Reported measurements

| compound | elastic constant C44 [GPa], measured |
|---|---|
| Ti0.9064Cr0.0936 (Im-3m, β (bcc), brine quenched, 298 K) | 42.7 |
| W (298 K) | 160.7 |
| (ZrO2)0.8448(Y2O3)0.1552 (cubic, 973 K) | 52.6 |
| Fe (cubic) | 117.83 |
| Re (78 K) | 168.4 |
| MgAl2O4 (spinel, 500 K) | 153.6 |
| Ta (300 K) | 82.49 |
| CsBr (cubic, 298 K) | 7.49 |